composition, source, formation enthalpy [kcal/mol]
"B2O3 (amorphous, glass, 298 K)", measured, -298
"Li3AlF6 (B, 298 K)", measured, -809
CrN (298 K), measured, -30
Eu2(SO4)3(H2O)8, measured, -1520
FeCl3, measured, -93
SnBr2, measured, -62
BaO2, measured, -151
H3PO2 (298 K), measured, -146